Measured properties

As measured, YbNi2B2C (I4/mmm, 298 K) is found to have a unit cell of a = 3.483 Å.